Reported measurements

| compound | electron mobility [cm²/(V s)], experimental |
|---|---|
| Sn (grey tin, 298 K) | 2000 |
| GaAs (6.8e+18 carriers per cm³, n-type, Te-doped, Czochralski, 300 K) | 1200 |
| SiC (P63mc, 6H, maximum, 300 K) | 360 |
| Cd0.9Zn0.1Te (drift) | 838 |